Measurements on UPt3 (P63/mmc, MgCd3 type) yield a unit cell of a = 5.764 Å, c = 4.898 Å.